Experimental results

## BaCuTeF (P4/nmm, film, 1.7e+20 carriers per cm³, polycrystalline film, 298 K)
Measured results
hole mobility: 0.2 cm²/(V s)

## CuInS2 (film, as-grown, three-source evaporation)
Measured results
hole mobility: 1.42 cm²/(V s)

## GaN (film, p-type, Mg-doped, doping level 8e17 cm-3, Hall, 298 K)
Measured results
hole mobility: 15 cm²/(V s)

## FeSi2 (Cmce, polycrystal, β, Mn-doped, p-type, 298 K)
Measured results
hole mobility: 8 cm²/(V s)